composition, source, effective paramagnetic moment [μB]
"BaFeSi4O10 (gillespite, for Fe, 300 K)", measured, 5.01
"CeNi5 (Haucke phase, for Ce)", measured, 2.65
TbAl (for Tb), measured, 10
"MnTe (hexagonal, for Mn)", measured, 6
"DyBa2Cu3O6.28 (tetragonal, vacuum annealed, oxygen-deficient, for Dy)", measured, 10.69
Mn0.56Rh0.44 (for Mn), measured, 2.93
Sc0.7575In0.2425 (for Sc), measured, 0.7
"CePtSi2 (Cmcm, CeNiSi2 type, Curie-Weiss fit above 100 K, for Ce)", measured, 2.56
"TmNiAl (Fe2P type, for Tm)", measured, 7.8
NbF3 (for Nb), measured, 0.7
"Ho2O3 (for Ho, 298 K)", measured, 10.5
"KCrCl3 (at 290 K, antiferromagnetically coupled chains, for Cr, 290 K)", measured, 4.56
"Co(NO3)2(H2O)6 (fit above 8 K, for Co)", measured, 4.58
K3CoF6 (for Co), measured, 5.26
ErAl1.77Ni0.23 (for Er), measured, 9.73
"TbNi2B2C (for Tb, along a)", measured, 9.7
"USb (Fm-3m, NaCl type, for U)", measured, 3.64
"Co (for Co, 1503 to 1723 K)", measured, 3.15
"Co3Mo3C (η-carbide type, for Co)", measured, 2.5
"Na3FeF6 (high spin, for Fe)", measured, 5.85
SmCu2Si2 (for Sm), measured, 1.12
"KPtF6 (for Pt, 298 K)", measured, 0.87
"MoBr4 (for Mo, 293 K)", measured, 1.28
"DyNiSn (Pnma, TiNiSi type, for Dy)", measured, 11.06